Measurements on Cu2ZnGeSe4 (direct) yield a band gap of 1.6 eV. By experiment, one obtains for CuSbS2 (approximate value) a band gap of 1.5 eV. Measurements on Cd0.7Zn0.3Se yield a band gap of 2.0 eV. Measurements on K2EuSiSe5 (monoclinic) yield a band gap of 2.0 eV. By experiment, one obtains for SiC (P63mc, 2H) a band gap of 3.33 eV. Measurements on BN (hBN, apparently direct from luminescence, optical absorption and cathodoluminescence) yield a band gap of 5.97 eV. Measurements on SiO2 (amorphous, film, thermal oxide) yield a band gap of 8.9 eV. Measurements on YScO3 (film, co-sputtered on Ge) yield a band gap of 5.8 eV. By experiment, one obtains for Se a band gap of 1.79 eV. By experiment, one obtains for Tl2GeSe3 a band gap of 1.7 eV. Measurements on Be0.14Zn0.86O (film, MBE-grown) yield a band gap of 3.57 eV. By experiment, one obtains for GaAs (cubic, 298 K) a band gap of 1.43 eV. By experiment, one obtains for PbS (direct, bulk) a band gap of 0.41 eV. Measurements on CdTe (300 K) yield a band gap of 1.56 eV. By experiment, one obtains for LiInS2 a band gap of 3.6 eV. Measurements on CuBr (F-43m, γ, zincblende, direct) yield a band gap of 3.08 eV. By experiment, one obtains for ZnSe (F-43m, zincblende, Cr2+-doped laser material, 300 K) a band gap of 2.8 eV. Measurements on Sn24P19.3I8 (298 K) yield a band gap of 0.03 eV. Measurements on Si yield a band gap of 1.2 eV. By experiment, one obtains for Sr2SnS3F2 (orthorhombic) a band gap of 3.06 eV. By experiment, one obtains for WO3 (film, monoclinic) a band gap of 2.6 eV. Measurements on CdTe (F-43m, zincblende, direct) yield a band gap of 1.47 eV. By experiment, one obtains for CuBr (zincblende, direct, T up to about 10 K, 10 K) a band gap of 3.08 eV. Measurements on InSb (0 K) yield a band gap of 0.23 eV. Measurements on WS2 (indirect, multilayer) yield a band gap of 1.4 eV. By experiment, one obtains for GaN (F-43m, zincblende, extrapolated to 0 K, 0 K) a band gap of 3.28 eV. By experiment, one obtains for AgInS2 (I-42d, chalcopyrite, direct, electroreflectance, 77 K) a band gap of 1.9 eV. Measurements on ZnGeN2 (approximate value) yield a band gap of 3.3 eV. By experiment, one obtains for Al0.476In0.524As (direct, lattice matched to InP, 298 K) a band gap of 1.49 eV. By experiment, one obtains for ZnS (β, direct, 300 K) a band gap of 3.6 eV. Measurements on Ag2S yield a band gap of 1.06 eV. By experiment, one obtains for GaN (P63mc, wurtzite, direct, 300 K) a band gap of 3.44 eV.